| formula | cohesive energy [kcal/mol], measured |
|---|---|
| Pt (heat of vaporization at 298 K, 298 K) | 135 |
| K (sublimation enthalpy) | 21 |
| Kr (ccp, heat of atomization at 300 K or melting point, whichever lower) | 2.6 |
| Li (enthalpy of atomisation at 298.15 K, 298.15 K) | 38 |
| SiC | 295 |
| Y (heat of sublimation at 298 K, 298 K) | 101 |
| Tc (enthalpy of atomization at 300 K, 300 K) | 152 |
| Pu (heat of sublimation) | 80 |
| Si (heat of atomization at 300 K, 300 K) | 108 |
| Mn (heat of sublimation, 298 K) | 68 |
| U (heat of sublimation) | 126 |
| BaO (experimental atomization energy per formula unit) | 233 |